Experimental results

By experiment, one obtains for NaCrSi2O6 (ureyite, along a, 297 to 873 K) a linear thermal expansion coefficient of 5.9 10⁻⁶/K.
Measurements on InSb (cubic, 600 K) yield a linear thermal expansion coefficient of 6.1 10⁻⁶/K.
Measurements on BN (hexagonal, CVD, along c, 293 K) yield a linear thermal expansion coefficient of 40.5 10⁻⁶/K.
By experiment, one obtains for Ag0.9055In0.0945 (provisional evaluated values, well-annealed alloy, 1000 K) a linear thermal expansion coefficient of 26.3 10⁻⁶/K.
Measurements on Co (313 K) yield a linear thermal expansion coefficient of 13.8 10⁻⁶/K.
By experiment, one obtains for Al6Si2O13 (ceramic, mullite, 298 to 1723 K) a linear thermal expansion coefficient of 5.71 10⁻⁶/K.
Measurements on Se (P3121, trigonal, along c, 300 K) yield a linear thermal expansion coefficient of -13.4 10⁻⁶/K.
By experiment, one obtains for Mo (293 to 373 K) a linear thermal expansion coefficient of 4.86 10⁻⁶/K.